## Li2.08TiO3 (ceramic, rock salt structure, microwave frequency, nominal composition with excess Li)
Experimental results
static permittivity: 25

## Al2O3 (at 3.6-3.8 GHz, 298 K)
Experimental results
static permittivity: 9

## LiTaO3 (eps33, along c)
Experimental results
static permittivity: 43

## InAs (cubic)
Experimental results
static permittivity: 15

## Ba(Nd0.7Bi0.3)2Ti4O12 (ceramic, at microwave frequency)
Experimental results
static permittivity: 115

## La2Be2O5 (along b)
Experimental results
static permittivity: 26

## SiO2 (ceramic, cristobalite, microwave frequency)
Experimental results
static permittivity: 3.8

## SrTiO3 (film, approximate, at 100 kHz, 50 nm ALD film crystallised at 550 C, Sr-rich (about 60 at% Sr/(Sr+Ti)))
Experimental results
static permittivity: 85

## S (289 K)
Experimental results
static permittivity: 4.2

## LiNbO3 (in the basal plane, 298 K)
Experimental results
static permittivity: 84

## Ba0.6Sr0.4TiO3 (film, 1 mol% Mg-doped, at 9.489 GHz, zero bias, on MgO(100))
Experimental results
static permittivity: 411

## CaSO4(H2O)2 (gypsum, at radio frequencies, along c)
Experimental results
static permittivity: 5.4

## CaTiO3 (perovskite, 298 K)
Experimental results
static permittivity: 200

## Ba4Sm9LiTi18O54 (ceramic, microwave frequency)
Experimental results
static permittivity: 85

## CaV2O6 (ceramic, microwave frequency)
Experimental results
static permittivity: 10

## Pb(Ti0.48Zr0.52)O3 (ceramic, perovskite, tetragonal, poled, clamped (constant strain), c = poling axis, along c)
Experimental results
static permittivity: 399

## MgF2 (film, thin film about 1 um thick, at 0.1 kHz)
Experimental results
static permittivity: 4.9

## TiO2 (P42/mnm, rutile, average value)
Experimental results
static permittivity: 114

## MgAl2O4 (Fd-3m, spinel, at 1 kHz and 1 MHz)
Experimental results
static permittivity: 8.2

## AlSb
Experimental results
static permittivity: 11

## Ba(Mg0.33Ta0.63Ti0.017W0.017)O3 (ceramic, at 5.4 GHz)
Experimental results
static permittivity: 24

## HfO2 (film, solution-processed, annealed at 200 C)
Experimental results
static permittivity: 12

## (Bi1.5Zn0.5)(Zn0.5Nb1.5)O7 (Fd-3m, film, cubic pyrochlore, approximate, sol-gel film fired at 750 C)
Experimental results
static permittivity: 150

## S (along principal axis 1 (smallest of three))
Experimental results
static permittivity: 3.6